[experimental] In0.53Ga0.47As (with InP, InP's edge is higher): size of the conduction band offset = 0.2 eV
[experimental] CuBr (with Ge): size of the conduction band offset = 1.6 eV
[experimental] ZnS (with Cu2S, ZnS's edge is higher): size of the conduction band offset = 1.35 eV
[experimental] HfO2 (film, n-type GaN, after annealing at 650 C, with GaN): size of the conduction band offset = 2.1 eV
[experimental] CdTe ((001) face, average, CdTe(001) on GaAs(001), with GaAs): size of the conduction band offset = 0.03 eV
[experimental] SiO2 (amorphous, film, approximate value, gate oxide on silicon, with Si, SiO2's edge is higher): size of the conduction band offset = 3 eV
[experimental] LiNbO3 (film, extrapolated to 0 K, double-depletion model, with Si): size of the conduction band offset = 0.16 eV
[experimental] Al2O3 (amorphous, film, ALD Al2O3 on GaN, with GaN, Al2O3's edge is higher): size of the conduction band offset = 1.9 eV
[experimental] InAs (film, BEEM threshold plus calculated band bending; relaxed 100 A n-type InAs layer on GaAs, with GaAs, GaAs's edge is higher): size of the conduction band offset = 0.72 eV
[experimental] SiO2 (PEALD SiO2, with GaN, SiO2's edge is higher): size of the conduction band offset = 2.3 eV
[experimental] GaAs (approximate value, abrupt heterojunction, with InAs, GaAs's edge is higher): size of the conduction band offset = 0.9 eV
[experimental] GaAs (GaAs Gamma minimum to AlAs X minimum, with AlAs, AlAs's edge is higher): size of the conduction band offset = 0.2 eV
[experimental] CdS (approximate, actual solar-cell interface, with CdTe, CdTe's edge is higher): size of the conduction band offset = 0.03 eV
[experimental] Al0.48In0.52As (with In0.53Ga0.47As, Al0.48In0.52As's edge is higher): size of the conduction band offset = 0.48 eV
[experimental] SrHfO3 (Pm-3m, cubic perovskite, with Si): size of the conduction band offset = 2.3 eV
[experimental] Si ((111) face, degenerate n-type Si, steam-grown amorphous oxide, zero-field barrier, with SiO2, SiO2's edge is higher): size of the conduction band offset = 3.2 eV
[experimental] GaAs (with InP): size of the conduction band offset = 0.43 eV
[experimental] Ge (electron affinity difference from n-n heterojunction barriers, with Si): size of the conduction band offset = 0.16 eV
[experimental] GaN ((0001) face, AlN on GaN(0001), with AlN): size of the conduction band offset = 1.45 eV
[experimental] Si (thermally grown amorphous SiO2 on Si, with SiO2, SiO2's edge is higher): size of the conduction band offset = 3.25 eV
[experimental] SiC (F-43m, 3C, with SiO2, SiO2's edge is higher): size of the conduction band offset = 3.7 eV
[experimental] Zn0.95Cd0.05O ((0001) face, with ZnO): size of the conduction band offset = 0.3 eV
[experimental] MoS2 (monolayer MoS2, with HfO2, HfO2's edge is higher): size of the conduction band offset = 1.52 eV
[experimental] ZnO (film, with Cu2O): size of the conduction band offset = 0.97 eV
[experimental] Al2O3 (sapphire, MBE GaN on sapphire, with GaN, Al2O3's edge is higher): size of the conduction band offset = 3.7 eV
[experimental] InN (P63mc, (0001) face, wurtzite, with GaN): size of the conduction band offset = 2.22 eV
[experimental] GaAs (with Al0.3Ga0.7As, Al0.3Ga0.7As's edge is higher): size of the conduction band offset = 0.248 eV
[experimental] In0.53Ga0.47As (with InP): size of the conduction band offset = 0.22 eV
[experimental] SiO2 (amorphous, film, approximate electron tunnelling barrier height, with Si, SiO2's edge is higher): size of the conduction band offset = 3.2 eV
[experimental] GaSe (amorphous Si on cleaved GaSe, with Si, GaSe's edge is higher): size of the conduction band offset = 0.2 eV
[experimental] In0.05Ga0.95As (film, strained GaInAs layer on GaAs, with GaAs, GaAs's edge is higher): size of the conduction band offset = 0.043 eV
[experimental] LaInO3 (perovskite, approximate, with BaSnO3): size of the conduction band offset = 1.6 eV